Experimental results

- Gd1.2Cd (approximate): Curie temperature (experimental) 280 K
- Ni: Curie temperature (experimental) 637 K
- HoFe2H4.5 (powder): Curie temperature (experimental) 287 K
- Gd0.5Y0.5Fe2: Curie temperature (experimental) 680 K
- SmCo4BH2.5: Curie temperature (experimental) 181 K
- ErAl2: Curie temperature (experimental) 13 K
- Eu3S4 (from thermal expansion anomaly): Curie temperature (experimental) 3.8 K
- LaCo12B6: Curie temperature (experimental) 160 K